Table 5. Bandgap of some solids
Material	Eg (eV)
TlInTe2	0.86
Tl2Ge2S5	2.6